Experimental results

Pb0.75Bi0.25F2.25 (for F) | measured | activation energy of ionic conduction 0.39 eV
AgI (polycrystal, α, 493 to 803 K) | measured | activation energy of ionic conduction 0.051 eV
NaAl11O17 (β-alumina, for Na) | measured | activation energy of ionic conduction 0.16 eV
Na3SbS4 (tetragonal, for Na) | measured | activation energy of ionic conduction 0.25 eV
LiI (polycrystal, low-temperature region, 303 to 423 K) | measured | activation energy of ionic conduction 0.36 eV
(La2O3)0.85(CaO)0.15 (dopant percentage taken as mol%, for O) | measured | activation energy of ionic conduction 0.88 eV
AgGaP2S6 (amorphous, bulk glass, for Ag) | measured | activation energy of ionic conduction 0.47 eV
PbI2 (low-temperature term of two-term fit) | measured | activation energy of ionic conduction 0.3568 eV
Li3PS4 (crystalline, synthesised in ethyl acetate, for Li) | measured | activation energy of ionic conduction 0.322 eV
KH2PO4 (extrinsic, CrO4-doped, below 180 C, for H) | measured | activation energy of ionic conduction 0.54 eV
Th0.92Yb0.16O2.08 (for O) | measured | activation energy of ionic conduction 1.1 eV
TlCl (598 to 653 K) | measured | activation energy of ionic conduction 0.8 eV
SiO2 (amorphous, film, from ion drift mobility, thermal oxide, for Li) | measured | activation energy of ionic conduction 0.47 eV
Pb0.96K0.04F1.96 (ß, for F) | measured | activation energy of ionic conduction 0.17 eV
HTiTaO5 (protonic conduction, ion-exchanged material, for H) | measured | activation energy of ionic conduction 0.15 eV
Cu2HgI4 (powder, β, pressed powder, 288 to 339 K) | measured | activation energy of ionic conduction 0.39 eV
KCl (one of two parallel contributions, 843 to 1023 K) | measured | activation energy of ionic conduction 2.36 eV
HClO4(H2O)5.5 (solid, below 120 K, apparent value, deviates from Arrhenius (proton tunnelling), for H) | measured | activation energy of ionic conduction 0.25 eV
KCl (extrinsic, low-temperature region, for K) | measured | activation energy of ionic conduction 0.88 eV
Na2GeO3 (amorphous, glass, dc conductivity, for Na) | measured | activation energy of ionic conduction 0.69 eV
Th0.92Ca0.08O1.92 (ceramic, fluorite, total conductivity in air, above 1100 C, for O) | measured | activation energy of ionic conduction 1.06 eV
Ce0.88Ca0.12O1.88 (ceramic, high-temperature range, from sigma*T, free vacancies, for O, 873 to 1223 K) | measured | activation energy of ionic conduction 0.596 eV
Ce0.8Sm0.14Sr0.06O1.87 (ceramic, total conductivity in air, oxygen content nominal, for O, 873 to 1173 K) | measured | activation energy of ionic conduction 0.82 eV
NaAl11O17 (P63/mmc, β-alumina, Monofrax single crystals, for Na, 123 to 1073 K) | measured | activation energy of ionic conduction 0.165 eV